Values from experiment

Experiments find that C (Fd-3m, diamond, degenerate TO and LO, 300 K) has a zone-centre TO phonon of 1332 cm⁻¹.
Experiment gives AlN (P63mc, wurtzite, A1, whisker) a zone-centre TO phonon of 608.5 cm⁻¹.
Experiments find that EuO (Fm-3m) has a zone-centre TO phonon of 199.3 cm⁻¹.
Experiments find that CdSe (P63mc, wurtzite, A1) has a zone-centre TO phonon of 171 cm⁻¹.
Experiment gives InP (cubic) a zone-centre TO phonon of 303.7 cm⁻¹.
Experiments find that GaAs (F-43m, zincblende, zero-pressure value of fit to pressure data) has a zone-centre TO phonon of 266.4 cm⁻¹.
Experiments find that GaAs (4.2 K) has a zone-centre TO phonon of 273.3 cm⁻¹.
Experiments find that GaP (zincblende) has a zone-centre TO phonon of 367 cm⁻¹.
Experiment gives Si (Si substrate peak) a zone-centre TO phonon of 520 cm⁻¹.
Experiments find that CdF2 (Fm-3m, fluorite) has a zone-centre TO phonon of 200 cm⁻¹.
Experiments find that InN (F-43m, zincblende) has a zone-centre TO phonon of 472 cm⁻¹.
Experiments find that TlBr has a zone-centre TO phonon of 47.8 cm⁻¹.
Experiments find that Si (300 K) has a zone-centre TO phonon of 519.5 cm⁻¹.
Experiments find that NH4Cl (P-43m, low-temperature ordered cubic (CsCl-type), translational F2 mode, low-temperature phase) has a zone-centre TO phonon of 188 cm⁻¹.
Experiments find that AgBr (Fm-3m, NaCl type) has a zone-centre TO phonon of 80 cm⁻¹.
Experiment gives NaI (low temperature) a zone-centre TO phonon of 124 cm⁻¹.
Experiment gives CdF2 (Fm-3m, fluorite, infrared-active F1u mode) a zone-centre TO phonon of 202 cm⁻¹.
Experiment gives AlN (wurtzite, A1, 325 nm excitation, 298 K) a zone-centre TO phonon of 609.2 cm⁻¹.
Experiments find that AlN has a zone-centre TO phonon of 666.7 cm⁻¹.
Experiment gives NaCl (Fm-3m, NaCl type) a zone-centre TO phonon of 164 cm⁻¹.
Experiment gives ZnS (ZnS structure) a zone-centre TO phonon of 274 cm⁻¹.
Experiment gives InP a zone-centre TO phonon of 302 cm⁻¹.
Experiment gives KCl (Fm-3m, NaCl structure, 80 K) a zone-centre TO phonon of 149 cm⁻¹.
Experiment gives C (Fd-3m, diamond, 300 K) a zone-centre TO phonon of 1332 cm⁻¹.